Values from experiment

## NaH3(SeO3)2 (x perpendicular to b' and c', y = b', 193 K)
Measured results
piezoelectric coefficient d23: 9 pC/N